Experimental results

As measured, Au2O3 (cubic, 298.15 K) is found to have a standard entropy of 134 J/(mol K). As measured, Ta (298 K) is found to have a standard entropy of 42 J/(mol K). Na2SO3 (298.15 K) was studied experimentally, and its standard entropy equals 155 J/(mol K). As measured, Ca3Al2(SiO4)0.41(OH)10.36 (hydrogarnet, 298 K) is found to have a standard entropy of 399 J/(mol K). As measured, Na2Al2Si2O8 (298 K) is found to have a standard entropy of 248 J/(mol K). As measured, Al2O3 (corundum, 298.15 K) is found to have a standard entropy of 50 J/(mol K). As measured, CoB (Pnma, B27, 298 K) is found to have a standard entropy of 30 J/(mol K). CaFeSi2O6 (hedenbergite, 298.15 K) was studied experimentally, and its standard entropy equals 175 J/(mol K). As measured, FeCl2 (298 K) is found to have a standard entropy of 120 J/(mol K). As measured, Ga2Se3 (298 K) is found to have a standard entropy of 192 J/(mol K). As measured, PtS (P42/mmc, cooperite (B17), 298 K) is found to have a standard entropy of 55 J/(mol K). As measured, HgS (α) is found to have a standard entropy of 82 J/(mol K). As measured, PbO (litharge (red), 298.15 K) is found to have a standard entropy of 66 J/(mol K). As measured, S (orthorhombic, 298 K) is found to have a standard entropy of 32 J/(mol K). ZnO (zincite, 298 K) was studied experimentally, and its standard entropy equals 44 J/(mol K). Te (298 K) was studied experimentally, and its standard entropy equals 50 J/(mol K). As measured, UO3(H2O) (298 K) is found to have a standard entropy of 138 J/(mol K). As measured, Li2S (cubic) is found to have a standard entropy of 63 J/(mol K). As measured, CdIn2S4 (Fd-3m, spinel, 298 K) is found to have a standard entropy of 242 J/(mol K). KMg3AlSi3O10F2 (fluorphlogopite, disordered, 298.15 K) was studied experimentally, and its standard entropy equals 336 J/(mol K). MgO (microcrystal, 298 K) was studied experimentally, and its standard entropy equals 27 J/(mol K). TiO2 (298 K) was studied experimentally, and its standard entropy equals 51 J/(mol K). As measured, MgCl2 (R-3m, chloromagnesite, 298 K) is found to have a standard entropy of 90 J/(mol K). As measured, U3O8 (298.15 K) is found to have a standard entropy of 282 J/(mol K).